Values from experiment

When Mo3Si (Pm-3n, A15, 100 g load) is measured, the Knoop hardness is 1312 kgf/mm².

Researchers measured SiO2 (amorphous, fused silica, 100 g load) and found that its Knoop hardness is 489 kgf/mm².

When C (diamond) is measured, the Knoop hardness is 9000 kgf/mm².

When KCl (along [110]) is measured, the Knoop hardness is 7.2 kgf/mm².

When ZnS (polycrystal, CVD standard grade, mixed cubic and hexagonal) is measured, the Knoop hardness is 250 kgf/mm².

When MgF2 (polycrystal, hot-pressed Irtran) is measured, the Knoop hardness is 575 kgf/mm².

Researchers measured Bi2Se3 and found that its Knoop hardness is 167 kgf/mm².

When ZrC is measured, the Knoop hardness is 1560 kgf/mm².

Researchers measured SiC (ceramic, 100 g load, 298 K) and found that its Knoop hardness is 2740 kgf/mm².

Researchers measured TiSi2 (Fddd, C54, 100 g load) and found that its Knoop hardness is 618 kgf/mm².

When U3Si2 is measured, the Knoop hardness is 796 kgf/mm².

Researchers measured NdB4 (tetragonal) and found that its Knoop hardness is 1950 kgf/mm².

Researchers measured ThO2 and found that its Knoop hardness is 600 kgf/mm².

When SrTiO3 is measured, the Knoop hardness is 620 kgf/mm².

Researchers measured SiC (polycrystal, approximate) and found that its Knoop hardness is 2400 kgf/mm².

When ZnSe (ceramic, hot pressed) is measured, the Knoop hardness is 100 kgf/mm².

Researchers measured Al23O27N5 (ALON) and found that its Knoop hardness is 1800 kgf/mm².

Researchers measured Si3N4 and found that its Knoop hardness is 3400 kgf/mm².

Researchers measured SiC (ceramic, sintered, density 3.10 g/cm3) and found that its Knoop hardness is 2800 kgf/mm².

When TlBr (0.5 kg load) is measured, the Knoop hardness is 11.9 kgf/mm².

Researchers measured SiC (β) and found that its Knoop hardness is 2880 kgf/mm².

Researchers measured Al (Fm-3m, (001) face, fcc, along [100]) and found that its Knoop hardness is 18 kgf/mm².

Researchers measured Zr0.88Y0.24O2.12 (Fm-3m, cubic, typically 12% yttria) and found that its Knoop hardness is 1150 kgf/mm².

Researchers measured CaF2 (Fm-3m, (001) face, fluorite, along [110]) and found that its Knoop hardness is 157 kgf/mm².